Q: What defect level above the valence band has been measured for GaAs (Cr-related centre, hole emission activation energy, for Cr)?
A: 0.78 eV.

Task: give the experimental result for InP (film, deep acceptor, Rh2+/Rh3+ tentative, thermal hole emission activation energy at field 5x10^4 V/cm, p-type, for Rh).
Answer: defect level above the valence band 0.73 eV

Task: give the experimental result for Si (donor 0/+, substitutional, for Pt).
Answer: defect level above the valence band 0.31 eV

Task: give the experimental result for Si0.85Ge0.15 (film, donor, +/0 transition, relaxed epilayer, p-type B-doped, apparent activation energy, for divacancy).
Answer: defect level above the valence band 0.14 eV

Task: give the experimental result for Si (p-type, electron-irradiated at low temperature, for interstitial-boron complex (stable)).
Answer: defect level above the valence band 0.445 eV

Q: What defect level above the valence band has been measured for GaP (acceptor (-/0), substitutional on cation site, for Fe)?
A: 0.86 eV.

Q: What defect level above the valence band has been measured for ZnS (single donor (0/+), for Fe)?
A: 1.75 eV.

Q: What defect level above the valence band has been measured for SiC (R3m, 15R, acceptor, one of several inequivalent sites, for Ga)?
A: 0.3 eV.